Values from experiment

| composition | heat capacity [J/(mol K)], measured |
|---|---|
| Na2O2 (98.3% pure sample, 298 K) | 89.32 |
| CaSiO3 (pseudowollastonite, 298 K) | 87.92 |
| CaSO4 (anhydrite, natural mineral, 295.7 K) | 99.36 |
| NaCl (300 K) | 50.21 |
| BN (R3m, r-BN, graphite-like rhombohedral, 298.15 K) | 20.63 |
| CaCO3 (at 273 or 293 K) | 83 |
| TaC0.88 (disordered state, 298.16 K) | 35.71 |
| CaI2 (298 K) | 77.16 |
| AlI3 (298 K) | 98.7 |
| RbBr (298 K) | 51.5 |
| NaCl (298 K) | 51.4 |
| KAlSi3O8 (microcline, 298 K) | 202.13 |
| CuSeO3 (Pbca, orthorhombic, 298 K) | 97.8 |
| BN (298.15 K) | 19.728 |
| YBa2Cu3O7 (ceramic, 86% dense, 297 K) | 287 |
| Lu (P63/mmc, hcp, 298 K) | 26.3 |
| Ho (293 K) | 27.2 |
| Al2O3 (film, plasma-sprayed coating, 303 K) | 79.5 |
| V (listed as c_v, 293 K) | 25.6 |
| Sn (β, 298 K) | 26.4 |
| Ba2SiO4 (298 K) | 134.9 |
| UAsS (298 K) | 80.9 |
| Ni3B (298 K) | 89.6 |
| Na (298 K) | 28.3 |